Experiment gives Rb3Sb (p-type photocathode) a band gap of 1.0 eV.

Experiment gives C (Fd-3m, diamond, indirect, 300 K) a band gap of 5.3 eV.

Experiment gives AlN (epitaxial, straight-line fit, optical absorption, 5 K) a band gap of 6.28 eV.

Experiments find that CdO has a band gap of 0.9 eV.

Experiment gives SrTiO3 (perovskite) a band gap of 3.1 eV.

Experiment gives CuIn0.74Ga0.26Se2 (film, solar cell absorber layer) a band gap of 1.11 eV.

Experiments find that InP (approximate value) has a band gap of 1.34 eV.

Experiments find that CuBr (low temperature, exciton energy plus binding energy, exciton spectroscopy) has a band gap of 3.07 eV.

Experiments find that AgInS2 (tetragonal chalcopyrite) has a band gap of 1.87 eV.

Experiment gives WO3 (crystalline counterpart of passive film) a band gap of 2.75 eV.

Experiment gives SrTiO3 (Pm-3m, cubic perovskite) a band gap of 3.2 eV.

Experiment gives CuGaS2 a band gap of 2.4 eV.

Experiment gives ZnS (0 K) a band gap of 3.91 eV.

Experiments find that Ag2CO3 has a band gap of 2.75 eV.

Experiments find that Bi2Te3 has a band gap of 0.19 eV.

Experiment gives C (Fd-3m, diamond, defect-free) a band gap of 5.5 eV.